Experimental results

compound	ordered moment (lab-measured) [μB]
Pd3Co (for Co)	2
FeF3 (P6/mmm, hexagonal tungsten bronze, for Fe)	4.07